| compound | magnetic order, measured |
|---|---|
| Er (hcp) | ferromagnetic |
| Zn0.94V0.06O (from room-temperature hysteresis, very weak magnetisation, 298 K) | ferromagnetic |
| Rh1.6Ni0.4MnSn (Fm-3m, L2_1 Heusler) | ferromagnetic |
| MoF3 (rhombohedral) | antiferromagnetic |